When Ni3Pb2S2 (rhombohedral (shandite), calculated from X-ray cell) is measured, the density is 8.828 g/cm³.
When (NH4)3UO2F5 (298 K) is measured, the density is 3.186 g/cm³.
When C (higher of two allotrope values, 293 K) is measured, the density is 3.5 g/cm³.
When PbFe6(SO4)4(OH)12 (plumbojarosite, printed as specific gravity) is measured, the density is 3.6 g/cm³.